In the laboratory, Cd3(Co(CN)6)2 (for C-N) shows a bond length of 1.13 Å.

According to lab measurements, Sn (for Sn-Sn) has a bond length of 3.02 Å.

In the laboratory, NaNO3 (R-3c, calcite type, for N-O, 298 K) shows a bond length of 1.245 Å.

According to lab measurements, (NH4)2Cu(SO4)2(H2O)6 (Tutton salt, Cu-O(9), shortest bond, for Cu-O, 298 K) has a bond length of 1.961 Å.